formula & method & cohesive energy [kJ/mol] \\
\hline
Mg (hcp) & experiment & 147.7 \\
K (sublimation enthalpy at 298.15 K, 298 K) & experiment & 90 \\
B (enthalpy of atomisation at 298 K, not 0 K, 298 K) & experiment & 565 \\
Tc (standard enthalpy of atomization at 298 K, 298 K) & experiment & 677 \\
Gd (heat of sublimation at 298 K, 298 K) & experiment & 397.5 \\
W (atomisation enthalpy) & experiment & 849 \\
Sb (atomisation enthalpy at 298.15 K, 298.15 K) & experiment & 262 \\
Al (heat of atomization at 298 K, 298 K) & experiment & 314 \\
Ho (enthalpy of atomization at room temperature, 298 K) & experiment & 301 \\
Ra (bcc) & experiment & 160 \\
Ta (standard enthalpy of atomization) & experiment & 782 \\
B (atomisation enthalpy at 298 K, from standard state, 298 K) & experiment & 560 \\
Pa (body-centered tetragonal, enthalpy of vaporization at 298 K, 298 K) & experiment & 570 \\
Zn (distorted hcp, standard enthalpy of atomisation, 298 K) & experiment & 130 \\
Zn (P63/mmc, A3 (hcp), enthalpy of sublimation at 298 K, 298 K) & experiment & 130.4 \\
In (atomisation enthalpy at 25 C, 298 K) & experiment & 243.3 \\
Gd (hexagonal, heat of sublimation, 298 K) & experiment & 402.3 \\
Sr (atomisation enthalpy at 25 C, 298 K) & experiment & 163.6 \\
Be (atomisation enthalpy at 298 K from standard-state element, 298 K) & experiment & 324 \\
Rb (standard enthalpy of atomisation from the element's standard state, not 0 K energy) & experiment & 80.9 \\
C (graphite, standard sublimation enthalpy at 298.15 K, 298.15 K) & experiment & 716.68 \\
Ce (atomisation enthalpy at 298 K from standard-state element, 298 K) & experiment & 420.1 \\
Mg (enthalpy of atomization at 298 K, from standard state, 298 K) & experiment & 146.4 \\
Pd (enthalpy of atomization from standard state, 298 K) & experiment & 377 \\
Pd (enthalpy of atomization at 298 K, 298 K) & experiment & 390 \\
H3BO3 (enthalpy of atomisation at 298 K, 298.15 K) & experiment & 3057.5 \\
Mg (enthalpy of atomization at 298.15 K, 298.15 K) & experiment & 147.7 \\
Tm (heat of atomisation) & experiment & 232 \\
Na (atomization enthalpy at 0 K, 0 K) & experiment & 108 \\
Bi (standard enthalpy of atomisation) & experiment & 209.6 \\
B (atomization enthalpy at 298 K, 298 K) & experiment & 589.9 \\
Ni (atomisation enthalpy at 298.15 K, 298.15 K) & experiment & 430 \\